Measured properties

Experiment gives Tl (P63/mmc, hcp, not marked as room temperature, probably low temperature) a unit cell of a = 3.438 Å, c = 5.478 Å.
Experiments find that Na0.41(Na0.125Mg0.79Al0.085)2(Al0.79Si0.21)6O12 (P63/m, NAL (new aluminous phase)) has a unit cell of a = 8.723 Å, c = 2.766 Å.
Experiments find that Cs (bcc, probably low temperature) has a unit cell of a = 6.045 Å.
Experiment gives Fe (Im-3m, powder, α, in multiphase product, ammonia at 400 C) a unit cell of a = 2.866 Å.
Experiment gives Gd3Fe3Al2O12 (Ia-3d, garnet) a unit cell of a = 12.338 Å.
Experiment gives DyRh4B4 (common stable polymorph, not superconducting) a unit cell of a = 5.3 Å, c = 7.4 Å.
Experiments find that SmOBr (P4/nmm, PbFCl type) has a unit cell of c = 7.909 Å.
Experiment gives Ni0.612P0.027Sn0.361 (P63/mmc, Ni3Sn2 HT, InNi2 type, composition from microprobe) a unit cell of a = 4.074 Å, c = 5.158 Å.
Experiments find that ZnGa2S4 (298 K) has a unit cell of a = 5.274 Å, c = 10.44 Å.
Experiment gives Al3Zr (I4/mmm, tetragonal) a unit cell of a = 4.016 Å, c = 17.32 Å.
Experiment gives Cu2HgGeTe4 (tetragonal) a unit cell of a = 6.114 Å, c = 11.928 Å.
Experiment gives Yb2Zr2O7 a unit cell of a = 5.17 Å.
Experiment gives MnY2S4 (MnY2S4 type) a unit cell of c = 3.78 Å.
Experiments find that Nd (P63/mmc, dhcp, along a) has a unit cell of a = 3.658 Å.
Experiment gives Mn3Si (Fm-3m, BiF3 type, superstructure cell) a unit cell of a = 5.722 Å.
Experiment gives GaP0.4As0.6 a unit cell of a = 5.568 Å.